Values from experiment

formula	formation enthalpy (lab-measured) [kJ/mol]
Sr2UO4.5 (298.15 K)	-2494